{"formula": "Fe0.547Ni0.453 (polycrystal, for Fe, 1258 to 1578 K)", "source": "measured", "diffusion prefactor D0 [cm²/s]": 8.75}
{"formula": "Zr (α, best mean over whole range, solid solution, for O, 563 to 1773 K)", "source": "measured", "diffusion prefactor D0 [cm²/s]": 1.32}
{"formula": "Ta (for Ta, 1500 to 2400 K)", "source": "measured", "diffusion prefactor D0 [cm²/s]": 0.12}
{"formula": "Pd (for H)", "source": "measured", "diffusion prefactor D0 [cm²/s]": 0.00219}